Measured properties

W (Im-3m, bcc, 3500 K) was studied experimentally, and its resistivity equals 108 μΩ cm. MgZn2 (polycrystal, electrical conductivity, deformed sample, 193 K) was studied experimentally, and its resistivity equals 13 μΩ cm. As measured, TiC (cubic face-centered) is found to have a resistivity of 52 μΩ cm. As measured, Cu0.89Al0.11 (polycrystal, 273 K) is found to have a resistivity of 9.4 μΩ cm. As measured, Pt (polycrystal, 99.99% pure wire, 293 K) is found to have a resistivity of 11 μΩ cm. As measured, Tl (residual resistivity subtracted, 295 K) is found to have a resistivity of 16 μΩ cm. As measured, La (273 K) is found to have a resistivity of 59 μΩ cm. As measured, Ag is found to have a resistivity of 1.5 μΩ cm. Ni0.752Al0.248 (polycrystal, nominal composition, includes residual resistivity 2.86 uohm cm, 300 K) was studied experimentally, and its resistivity equals 33 μΩ cm. As measured, Ni0.945Cr0.055 (273 K) is found to have a resistivity of 41 μΩ cm. As measured, Hf (293 K) is found to have a resistivity of 32 μΩ cm. As measured, Al (Fm-3m, fcc, 99.996 mass% purity, 293 K) is found to have a resistivity of 2.7 μΩ cm. Cu (313 K) was studied experimentally, and its resistivity equals 1.8 μΩ cm. As measured, La (residual resistivity subtracted, 80 K) is found to have a resistivity of 29 μΩ cm. Ni (temperature-dependent part, residual resistivity subtracted, 20 K) was studied experimentally, and its resistivity equals 0.009 μΩ cm. As measured, Cd (residual resistivity subtracted, 80 K) is found to have a resistivity of 1.7 μΩ cm.